KAlSi3O8 (microcline, 298 K) | measured | elastic constant C15 -3.3 GPa